Values from experiment

| compound | magnetic anisotropy constant [MJ/m³], measured |
|---|---|
| Dy (P63/mmc, hcp, low temperature) | -55 |
| Co (total uniaxial anisotropy energy, c axis easy) | 0.6 |
| Mn0.15Zn0.19Fe2.66O4 (90 K) | -0.0218 |
| BaFe12O19 (ceramic, M-type hexaferrite, K1, from randomly oriented polycrystal, 298 K) | 0.22 |
| MnBi (hexagonal) | 1.2 |
| Yb2Co17 (uniaxial K1) | 1.04 |
| Fe0.5Ni0.5 (K1, 473 K) | 0.0025 |
| MnFe2O4 (298 K) | -0.0036 |